compound, source, unit cell
"Bi4S3 (R-3m, ikunolite)", measured, "a = 4.15 Å, c = 39.19 Å"
Pr8CoGa3 (Pr8CoGa3 type), measured, "a = 10.489 Å, c = 6.91 Å"
"CrNbSi (P-62m, Fe2P type)", measured, "a = 6.598 Å, c = 3.359 Å"
"YbS1.13 (Fm-3m, NaCl type)", measured, a = 5.673 Å
"SrOs4As12 (Im-3, filled skutterudite)", measured, a = 8.561 Å
Mn4Mg(AsO4)2(OH)4(H2O)4 (akrochordite), measured, "a = 6.832 Å, b = 17.627 Å, c = 5.682 Å"
"Ag3Hg4 (Im-3m, cubic)", measured, a = 10.09 Å
YBa2(Cu0.95Zn0.05)3O7, measured, "a = 3.82 Å, b = 3.885 Å, c = 11.671 Å"
"SrWO4 (I41/a, scheelite)", measured, "a = 5.408 Å, c = 11.932 Å"
"NiS (P63/mmc, powder, β, NiAs type, quenched from 600 °C)", measured, "a = 3.443 Å, c = 5.362 Å"
"DyVO4 (I41/amd, zircon type)", measured, "a = 7.145 Å, c = 6.31 Å"
"Fe (Fm-3m, γ, fcc, high-temperature phase, above 908 C)", measured, a = 3.656 Å
"CeNi4B (P6/mmm, 298 K)", measured, a = 5.005 Å
"Mg2Si (powder, cubic, mechanically alloyed)", measured, a = 6.359 Å
"Ni2Si (θ, hexagonal)", measured, "a = 3.805 Å, c = 4.89 Å"
MgRbPO4 (tridymite-like), measured, "a = 9.303 Å, b = 5.338 Å, c = 8.829 Å"
"TiO2 (P42/mnm, rutile)", measured, "a = 4.58 Å, c = 2.95 Å"
"Ca3Cr2Si3O12 (uvarovite, synthetic end member)", measured, a = 11.996 Å
"H2O (ice XI, 5 K)", measured, "a = 4.465 Å, b = 7.858 Å, c = 7.292 Å"
Tl2CO3 (monoclinic), measured, "a = 12.486 Å, b = 5.382 Å, c = 7.53 Å"
"TiN (Fm-3m, rock salt)", measured, a = 4.246 Å
"Se (gray, hexagonal A8, 293 K)", measured, "a = 4.364 Å, c = 4.959 Å"
NH4I3, measured, "a = 9.66 Å, b = 10.82 Å, c = 6.64 Å"
FeP (MnP type (B31)), measured, "a = 5.78 Å, b = 5.18 Å, c = 3.09 Å"